| formula | core-level binding energy [eV], measured |
|---|---|
| Au (4f5/2, substrate under thin organic film, for Au) | 87.55 |
| PbO2 (film, Pb 4f7/2, Pb4+ component, electrodeposited undoped coating, for Pb) | 137.2 |
| K2TaF7 (3p, charging-corrected, relative to vacuum, for K) | 22.4 |
| NiO (2p3/2, for Ni) | 854.1 |